[experimental] Si (approximate value, for Si): diffusion prefactor D0 = 400 cm²/s
[experimental] Fe (Im-3m, α, for H, 473 to 1043 K): diffusion prefactor D0 = 0.00093 cm²/s
[experimental] Fe0.79Cr0.21 (for Fe, 1273 to 1473 K): diffusion prefactor D0 = 0.115 cm²/s
[experimental] FeS (P63/mmc, NiAs type, for Fe, along c, 623 to 970 K): diffusion prefactor D0 = 0.0025 cm²/s
[experimental] TiO1.06 (high-temperature form, defective NaCl structure, for Ti): diffusion prefactor D0 = 0.6 cm²/s
[experimental] Ge (self-diffusion, for Ge): diffusion prefactor D0 = 7.8 cm²/s
[experimental] Ti (polycrystal, β, high-activation-energy term of two-exponential fit, for Co, 1183 to 1923 K): diffusion prefactor D0 = 16 cm²/s
[experimental] Zr (P63/mmc, α (hcp), for Zr): diffusion prefactor D0 = 0.3 cm²/s
[experimental] Mg2SiO4 (olivine, for O, along [010]): diffusion prefactor D0 = 0.0035 cm²/s
[experimental] Nb (bcc, for Nb, 1354 to 2690 K): diffusion prefactor D0 = 0.524 cm²/s
[experimental] Ge (Fd-3m, diamond, for Ge, 822 to 1164 K): diffusion prefactor D0 = 24.8 cm²/s
[experimental] Ti (polycrystal, β, first (high-Q) term of two-exponential fit, for Sn, 1226 to 1868 K): diffusion prefactor D0 = 9.5 cm²/s